Measured properties

Measurements on PtS2 (P-3m1, 298 K) yield a formation enthalpy of -110.4 kJ/mol.
By experiment, one obtains for SnBr4 (298 K) a formation enthalpy of -407 kJ/mol.
By experiment, one obtains for NiO (298 K) a formation enthalpy of -244.5 kJ/mol.
Measurements on SiO2 (alpha-quartz, 298 K) yield a formation enthalpy of -914.2 kJ/mol.
By experiment, one obtains for V0.52O0.48 (298 K) a formation enthalpy of -204.5 kJ/mol.
By experiment, one obtains for Ta2O5 (298 K) a formation enthalpy of -2050 kJ/mol.
Measurements on Li2SeO3(H2O) (298 K) yield a formation enthalpy of -1328.6 kJ/mol.
By experiment, one obtains for Fe3O4 (298 K) a formation enthalpy of -1110 kJ/mol.
Measurements on TiN (cubic, 298 K) yield a formation enthalpy of -336.4 kJ/mol.
By experiment, one obtains for Li2SO4(H2O) (P21, monoclinic, 298 K) a formation enthalpy of -1730 kJ/mol.
Measurements on NiTe (P63/mmc, NiAs type, 298 K) yield a formation enthalpy of -37.6 kJ/mol.
By experiment, one obtains for ZrB2 (P6/mmm, AlB2 type) a formation enthalpy of -323.6 kJ/mol.
By experiment, one obtains for CaSi2 a formation enthalpy of -151 kJ/mol.
By experiment, one obtains for TiNi3 (P63/mmc, DO24) a formation enthalpy of -140 kJ/mol.
By experiment, one obtains for SiO2 (coesite, 298 K) a formation enthalpy of -905.47 kJ/mol.
Measurements on As2O3 (298 K) yield a formation enthalpy of -619 kJ/mol.
By experiment, one obtains for CrP (298 K) a formation enthalpy of -106.7 kJ/mol.
By experiment, one obtains for BeS a formation enthalpy of -230 kJ/mol.
By experiment, one obtains for Al4B2O9 (orthorhombic, 298 K) a formation enthalpy of -4690.7 kJ/mol.
By experiment, one obtains for MnSe (α, weighted average of high-temperature measurements, 298.15 K) a formation enthalpy of -174.2 kJ/mol.
By experiment, one obtains for Cu2S (298 K) a formation enthalpy of -79.5 kJ/mol.
Measurements on Na2Te yield a formation enthalpy of -343.2 kJ/mol.
Measurements on CaMoO4 (powellite, 298 K) yield a formation enthalpy of -1541.4 kJ/mol.
By experiment, one obtains for BiF3 (298.15 K) a formation enthalpy of -909.2 kJ/mol.
By experiment, one obtains for Ag3Sn (ε, nominal composition Ag0.744Sn0.256, 298 K) a formation enthalpy of -16.7 kJ/mol.
By experiment, one obtains for Fe3O4 a formation enthalpy of -1114 kJ/mol.
By experiment, one obtains for SiO2 (alpha quartz) a formation enthalpy of -910.94 kJ/mol.
By experiment, one obtains for RbCl (298 K) a formation enthalpy of -435 kJ/mol.
Measurements on Ce2S3 (298 K) yield a formation enthalpy of -1188.3 kJ/mol.
By experiment, one obtains for ZrO2 (298 K) a formation enthalpy of -1101 kJ/mol.
By experiment, one obtains for Ag2Se (α, third law, from vapour pressures at 1170-1270 K, 298 K) a formation enthalpy of -40.8 kJ/mol.
Measurements on Ba(ClO4)2 yield a formation enthalpy of -807 kJ/mol.